Reported measurements

composition	Young's modulus (experimental) [GPa]
Mo2N (film, fcc)	401
MoB2	569
MgO (ceramic, 1366 K)	234
MgAl2O4 (ceramic, spinel, about 5% porosity, sintered)	237.9
SrTiO3	265
SiC (ceramic, pressureless sintered)	420
Ti3SiC2 (polycrystal, individual grains, load normal to basal planes, along c)	346
Fe75P10C15 (amorphous, melt-spun wire)	152
Cu6Sn5	116.89
SiC (293 K)	394
MgO (Fm-3m, rock salt)	305
Cu (wire)	110